Laboratory data

| formula | refractive index, experimental |
|---|---|
| Ag3AsS3 (at 671 nm, proustite, along c) | 2.71 |
| Al2SiO5 (at 589 nm, kyanite, middle principal value) | 1.722 |
| Be3Al2(SiO3)6 (at 589 nm, beryl, along c) | 1.569 |
| Na2Ca(SO4)2 (at 589 nm, glauberite, middle principal value) | 1.535 |
| LiNbO3 (film, at 632.8 nm, liquid phase epitaxy on Z-cut LiTaO3, along c) | 2.191 |
| PbMoO4 (at 589 nm, wulfenite, in the basal plane) | 2.402 |
| TiO2 (Pbca, at 589 nm, brookite, middle principal value, 573 K) | 2.5897 |
| (NH4NO3)2(NH4)2SO4 (middle principal value) | 1.528 |
| BaB2O4 (at 351 nm, in the basal plane) | 1.7069 |
| MgSO3(H2O)6 (R3, at 589 nm, in the basal plane) | 1.511 |
| Yb2Si2O7 (C2/m, at 589 nm, keiviite-(Yb), thortveitite type, natural mineral, some Y substitution, least principal value) | 1.723 |
| CsBr (Pm-3m, n infinity, electronic limit, no wavelength) | 1.669 |